Laboratory data

## NH4LiSO4 (295.15 K)
Experimental results
elastic constant C55: 9.9 GPa

## Er (hexagonal, 298 K)
Experimental results
elastic constant C55: 28.09 GPa